Values from experiment

Measurements on GaP (donor, Ga site, low temperature, for Si) yield a defect level below the conduction band of 85 meV.
By experiment, one obtains for SiC (P63mc, 6H, donor, h site, for V) a defect level below the conduction band of 1480 meV.
Measurements on AgBr (shallow electron trap, thermal depth, for [Fe(CN)6]4- complex) yield a defect level below the conduction band of 21 meV.
Measurements on GaN (donor, approximate value, for Si) yield a defect level below the conduction band of 20 meV.
Measurements on SnO2 (double donor, deeper level, for O vacancy) yield a defect level below the conduction band of 140 meV.
By experiment, one obtains for Ga2O3 (C2/m, β, donor, Si concentration 1.4e17 cm-3, for Si) a defect level below the conduction band of 31 meV.
By experiment, one obtains for Ge (single donor, for O-H complex, 4 K) a defect level below the conduction band of 12 meV.
Measurements on Si (donor, 1s ground state, for As) yield a defect level below the conduction band of 54 meV.
By experiment, one obtains for SiC (P63mc, 6H, donor, for N) a defect level below the conduction band of 95 meV.
By experiment, one obtains for Ga2O3 (film, (010) face, β, donor, activation energy from n ~ exp(-Ea/kT), Si 2.4e18 cm-3, (010) homoepitaxial film, for Si) a defect level below the conduction band of 18 meV.
By experiment, one obtains for GaAs (zincblende, donor, As site, 1s ground state, for Se) a defect level below the conduction band of 5.8 meV.
By experiment, one obtains for SiC (P63mc, 6H, vanadium acceptor, k2 site, tentative assignment, for V, 150 to 320 K) a defect level below the conduction band of 780 meV.